Sm6Co7Ga21 (Ho6Co7Ga21 type) was studied experimentally, and its unit cell equals a = 16.838 Å, c = 4.208 Å. Hg3S2I2 (orthorhombic) was studied experimentally, and its unit cell equals c = 9.462 Å. BaC2 (I4/mmm, tetragonal, CaC2 type) was studied experimentally, and its unit cell equals a = 4.396 Å, c = 7.109 Å. As measured, Ca12Al14O32F2 (cubic) is found to have a unit cell of a = 11.97 Å. Os2Ge3 (orthorhombic, Pbcn setting) was studied experimentally, and its unit cell equals a = 11.544 Å, b = 9.281 Å, c = 5.783 Å. Ga2O3 (ε, pseudo-hexagonal cell) was studied experimentally, and its unit cell equals a = 2.904 Å. Co(NH3)5(H2O)(SO4)(ClO4) (K2PtCl6 type) was studied experimentally, and its unit cell equals a = 10.89 Å. As measured, NiTe (P63/mmc, NiAs type, composition may deviate from nominal) is found to have a unit cell of a = 3.95 Å. As measured, Fe3(PO4)2(OH)2 (barbosalite) is found to have a unit cell of a = 7.25 Å, b = 7.46 Å, c = 7.49 Å. LaAgMg (P-62m, ZrNiAl type) was studied experimentally, and its unit cell equals a = 7.888 Å. As measured, Ni13P3Sn8 (T4, triclinic Ni13P3Sn8 type) is found to have a unit cell of b = 21.952 Å. MgPr (Pm-3m, CsCl type, 298 K) was studied experimentally, and its unit cell equals a = 3.89 Å.